Measured properties

In the laboratory, SrTiO3 (thermodynamic, from αK_T/ρC_V) shows a Grüneisen parameter of 1.86.

In the laboratory, NaCN (Fm-3m, cubic, NaCl type (NaCN I), 313 K) shows a Grüneisen parameter of 1.5.

In the laboratory, KCl (Fm-3m, NaCl structure, low-temperature limit (T to 0 K)) shows a Grüneisen parameter of 0.32.

In the laboratory, SiO2 (α, high-temperature limit) shows a Grüneisen parameter of 0.7.